Measured properties

| compound | cohesive energy [kcal/mol], experimental |
|---|---|
| Mo (enthalpy of atomisation at 298 K, 298 K) | 157.6 |
| Cr (sublimation enthalpy, extrapolated to 0 K, 0 K) | 93.9 |
| K (298 K) | 20 |
| GaSb (F-43m, zincblende) | 139 |
| K (enthalpy of atomization from standard state, 298 K) | 21.51 |
| MgO | 242 |
| Sn (β, atomisation enthalpy at 300 K, 300 K) | 72 |
| Pt (heat of atomization at 298 K, 298 K) | 135.2 |
| Si (enthalpy of formation of gaseous atoms at 298 K, 298 K) | 109 |
| V (0 K) | 122 |
| B (0 K) | 134 |
| C (Fd-3m, diamond, heat of sublimation) | 171.7 |
| SrO | 240 |
| Rh (sublimation enthalpy at 298 K, 298 K) | 132.8 |
| Lu (P63/mmc, hcp, sublimation enthalpy at 298 K, 298 K) | 102.16 |
| Be (heat of sublimation, 298 K) | 76.6 |
| Ti (atomization enthalpy at 298 K, 298 K) | 112.3 |
| Mn (enthalpy of atomisation at 298 K, 298 K) | 67.7 |
| Nd3S4 | 884 |
| K (heat of formation of gaseous atoms) | 21 |
| Tl | 43.34 |
| Co (heat of sublimation at 25 C, 298 K) | 102 |
| Ni | 101.6 |
| Fe (enthalpy of atomization at 300 K, 300 K) | 100 |